Reported measurements

By experiment, one obtains for Al2O3 a melting point of 2035 °C.

Measurements on VF3 (R-3c, rhombohedral) yield a melting point of 1406 °C.

Measurements on NaI (Fm-3m) yield a melting point of 661.8 °C.

By experiment, one obtains for Ca2MgSi2O7 (åkermanite) a melting point of 1458 °C.

By experiment, one obtains for Pb3(AsO4)2 (slight decomposition at 1000 C) a melting point of 1042 °C.

Measurements on Ca(NO3)2(H2O)4 yield a melting point of 42.5 °C.

By experiment, one obtains for Pd8Te3 a melting point of 900 °C.

By experiment, one obtains for GdAlO3 (Pnma, approximate) a melting point of 2070 °C.

By experiment, one obtains for Rb2CdI4 (incongruent) a melting point of 315 °C.

Measurements on PbSO4 (decomposes above 900 C) yield a melting point of 1170 °C.

By experiment, one obtains for K2SO4 (hexagonal) a melting point of 1068 °C.

By experiment, one obtains for Na3ZrF7 a melting point of 840 °C.